composition & method & density [g/cm³] \\
\hline
Ga2Sn2S5 (orthorhombic, experimental) & experiment & 4.3 \\
Ru (printed as specific gravity) & experiment & 12 \\
Na3Zr2Si2PO12 (monoclinic NASICON, theoretical density from X-ray cell) & experiment & 3.3 \\
CdF2 (Fm-3m, powder, CaF2 type, 303 K) & experiment & 6.4 \\
Mg3(BO3)F0.88(OH)2.12 (fluoborite, natural crystal, minor impurities) & experiment & 2.9 \\
SrCO3 (strontianite, 298 K) & experiment & 3.7 \\
ZnCO3 (smithsonite) & experiment & 4.4 \\
Pb5Sb8S17 (C2/c, plagionite) & experiment & 5.5 \\
SiO2 (α-cristobalite) & experiment & 2.3 \\
Pu (Fm-3m, δ, fcc, high-temperature phase, actual measurement temperature unclear) & experiment & 16 \\
Ni (Fm-3m, fcc) & experiment & 8.9 \\
CaEr2Se4 (rhombohedral CaHo2Se4 type) & experiment & 5.9 \\
PbSnS2 (Pnma, teallite, natural mineral, measured specific gravity) & experiment & 6.4 \\
LiYF4 (I41/a, scheelite) & experiment & 4 \\
NaMg2CrSi3O10 (P-1, krinovite, calculated from X-ray cell) & experiment & 3.4 \\
CoBr2 (298 K) & experiment & 4.9 \\
KLiMn2Si4O12 (C2/m, norrishite 1M, measured specific gravity) & experiment & 3.2 \\
CuAl4(SO4)(OH)12(H2O)3 (P21, chalcoalumite, calculated from unit cell) & experiment & 2.2 \\
NH4Cl (solid, sample ii, 290 K) & experiment & 1.5 \\
Mg2SiO4 (γ) & experiment & 3.6 \\
CdS (300 K) & experiment & 4.8 \\
Hg2PbS2I2 (tetragonal) & experiment & 7.3 \\
Mg2(CO3)(OH)2(H2O)3 (artinite, calculated from X-ray cell) & experiment & 2 \\
Na2SiO3(H2O)9 (orthorhombic) & experiment & 1.6 \\
GaTe (layered, solid at the melting point, 1097 K) & experiment & 5.3 \\
CaZrAl9O15(BO3) (painite, from specific gravity) & experiment & 4 \\
BF3 (solid, relative density, 143 K) & experiment & 1.9 \\
Be (bulk, given as specific gravity) & experiment & 1.8 \\
Dy2S3 (orthorhombic) & experiment & 6.5 \\
ZnSe(N2H4) (hexagonal, calculated from lattice parameters) & experiment & 2.7 \\
NaCa2(SiO3)3H (P-1, pectolite, given as specific gravity) & experiment & 2.9 \\
Cs3La(NH2)6(NH3) (P21/c) & experiment & 3.1 \\